Experimental results

Ge3N4 (hexagonal) by measurement -> unit cell a = 8.196 Å, c = 5.93 Å
Ti3Pt (Pm-3n, A15) by measurement -> unit cell a = 5.031 Å
Cu5Pb2(TeO6)2(OH)2 (timroseite, orthorhombic) by measurement -> unit cell a = 5.2 Å, b = 9.623 Å, c = 11.534 Å
RbO2 (I4/mmm, tetragonal C11a, face-centred cell setting) by measurement -> unit cell a = 5.98 Å
Fe5C2 (monoclinic) by measurement -> unit cell a = 11.563 Å, b = 4.573 Å, c = 5.058 Å
Ni10P3Sn (as-cast multiphase sample) by measurement -> unit cell c = 9.627 Å
Ni72Al24Cr4 (Pm-3m, L1_2, homogenized and aged, 293 K) by measurement -> unit cell a = 3.57 Å
Pr6Ge2.5S14 (hexagonal) by measurement -> unit cell a = 10.1 Å
KSbO3 (Pn-3, cubic) by measurement -> unit cell a = 9.6 Å
CeMnO3 (orthorhombic) by measurement -> unit cell a = 5.537 Å, b = 5.557 Å, c = 7.812 Å
Rh3Pb2S2 (rhodoplumsite, rhombohedral, natural mineral) by measurement -> unit cell a = 5.73 Å
Gd6Co2Ga (Ho6Co2Ga type) by measurement -> unit cell a = 9.4 Å, b = 9.552 Å, c = 9.972 Å
Ca(NH3)6 (Im-3m, powder, deuterated, ND3) by measurement -> unit cell a = 9.014 Å
NbP2 (monoclinic) by measurement -> unit cell a = 8.878 Å, b = 3.266 Å, c = 7.529 Å
CrPO4 (β-CrPO4) by measurement -> unit cell a = 5.171 Å, b = 7.757 Å, c = 6.118 Å
AgF (Fm-3m, NaCl structure) by measurement -> unit cell a = 4.936 Å
UNi2Ge2 (I4/mmm, ThCr2Si2 type) by measurement -> unit cell a = 4.095 Å, c = 9.478 Å
Mn (Fm-3m, fcc, high-temperature allotrope) by measurement -> unit cell a = 3.86 Å
Na0.70WO3 (cubic) by measurement -> unit cell a = 3.842 Å
Li2AuIn (ordered Zintl phase) by measurement -> unit cell a = 6.466 Å
CaSnO3 (perovskite (E2_1), indexed as cubic perovskite type) by measurement -> unit cell a = 3.93 Å
Bi2FeNbO7 (Fd-3m, cubic pyrochlore, nominal composition) by measurement -> unit cell a = 10.525 Å
Sc2Mo3O12 (powder, orthorhombic) by measurement -> unit cell a = 13.248 Å, b = 9.548 Å, c = 9.641 Å
Ba2Si3O8 (monoclinic) by measurement -> unit cell b = 4.688 Å
KNdS2 (R-3m, NaFeO2 type) by measurement -> unit cell a = 4.16 Å, c = 21.83 Å
SiO2 (low-quartz) by measurement -> unit cell a = 4.913 Å, c = 5.405 Å
Tl2MnF5(H2O) by measurement -> unit cell a = 9.688 Å, b = 8.002 Å, c = 8.339 Å
Ca7(SiO4)3(OH)2 (chegemite) by measurement -> unit cell a = 5.07 Å, b = 11.396 Å, c = 23.557 Å
Cr2(MoO4)3 (monoclinic, 298 K) by measurement -> unit cell a = 15.554 Å, b = 9.151 Å, c = 18.102 Å
VCl3 (powder, FeCl3 type) by measurement -> unit cell a = 6.045 Å
HAl11O17(H2O)0.395 (P63/mmc, β-alumina, hydrated, prepared by sulfuric acid route) by measurement -> unit cell c = 22.7 Å
EuFeTiO5 by measurement -> unit cell a = 7.47 Å, b = 8.67 Å, c = 5.825 Å